SiC (F-43m, β, 298 K) was studied experimentally, and its formation enthalpy equals -17.49 kcal/mol.

As measured, AmOCl (298 K) is found to have a formation enthalpy of -228 kcal/mol.